Measurements on TiMn1.8V0.2 (Laves phase) yield a unit cell of a = 4.828 Å, c = 7.916 Å.
Measurements on NbSe2 (1T) yield a unit cell of a = 3.53 Å, c = 6.29 Å.
Measurements on BaCe(CO3)2F (huanghoite) yield a unit cell of a = 5.1 Å.
By experiment, one obtains for Ni3Sn4 (Ni3Sn4 type, in Ni-P-Sn sample annealed at 200 °C) a unit cell of a = 12.201 Å.
Measurements on Li2CsC60 (fcc) yield a unit cell of a = 14.08 Å.
Measurements on HgF2(H2O)2 yield a unit cell of a = 9.992 Å, b = 5.805 Å, c = 5.469 Å.
By experiment, one obtains for K2U2O7 (powder, orthorhombic) a unit cell of a = 6.95 Å, b = 7.97 Å, c = 22.16 Å.
Measurements on AlAsO4(H2O)2 yield a unit cell of a = 8.822 Å, b = 9.825 Å, c = 10.116 Å.
Measurements on CuMn2O4 (spinel) yield a unit cell of a = 8.33 Å.
Measurements on HoMg (Pm-3m, CsCl type) yield a unit cell of a = 3.761 Å.
By experiment, one obtains for LiMn2O4 (Fd-3m, spinel, 298 K) a unit cell of a = 8.246 Å.
Measurements on LiGaGe (P63mc, hexagonal) yield a unit cell of a = 4.175 Å, c = 6.78 Å.
Measurements on Ca3Fe2(SiO4)3 (andradite) yield a unit cell of a = 12.048 Å.
Measurements on YFe2 (Fd-3m, MgCu2 type (C15)) yield a unit cell of a = 7.363 Å.
Measurements on Pb3Sc2WO9 (Fm-3m, powder, perovskite, B-site ordered, doubled perovskite cell) yield a unit cell of a = 8.135 Å.
By experiment, one obtains for In2Te3 (F-43m, β, sphalerite) a unit cell of a = 6.158 Å.
Measurements on Li6PS5Cl (F-43m, cubic) yield a unit cell of a = 9.84 Å.
By experiment, one obtains for Cu24Pb26Ag9Cl62(OH)48 (Pm-3m, boleite) a unit cell of a = 15.29 Å.
Measurements on Rb2TcF6 (P-3m1, K2GeF6 type) yield a unit cell of a = 5.986 Å, c = 4.798 Å.
Measurements on CeSI (α, orthorhombic) yield a unit cell of c = 7.06 Å.
Measurements on SiAl8O2N8 (27R) yield a unit cell of a = 3.059 Å, c = 71.98 Å.
By experiment, one obtains for La0.6Ca0.4MnO3 (perovskite, undistorted, single perovskite cell, 80 K) a unit cell of a = 3.842 Å.
By experiment, one obtains for Fe3Al (film, κ1, cF16, precipitates in Cu-Al-Fe coating, containing about 12 at.% Cu) a unit cell of a = 5.79 Å.
By experiment, one obtains for Li0.54Zn0.2Ti0.2V0.04Fe2.02O4 (ceramic, spinel) a unit cell of a = 8.353 Å.